Measured properties

AlN (ceramic, sintered) by measurement -> breakdown field 150 kV/cm
PbHf0.9Mg0.05W0.05O3 (ceramic) by measurement -> breakdown field 155 kV/cm
AlN (ceramic) by measurement -> breakdown field 155 kV/cm
BN (polycrystal, hexagonal, pyrolytic, along c, 298 K) by measurement -> breakdown field 1570 kV/cm
NH4H2PO4 (longitudinal electrooptic configuration, field along optic axis, along c) by measurement -> breakdown field 200 kV/cm
(Ba0.7Sr0.3)0.995Nd0.005Ti0.995Mn0.005O3 (ceramic, tetragonal perovskite, at 10 Hz, 298 K) by measurement -> breakdown field 90 kV/cm
Ag0.9Sr0.05NbO3 (ceramic) by measurement -> breakdown field 190 kV/cm
Ca0.85Sm0.1TiO3 (ceramic, perovskite, A-site vacancies) by measurement -> breakdown field 547 kV/cm
GaAs (semi-insulating) by measurement -> breakdown field 350 kV/cm
Ba0.3Sr0.7TiO3 (ceramic, conventionally sintered) by measurement -> breakdown field 140 kV/cm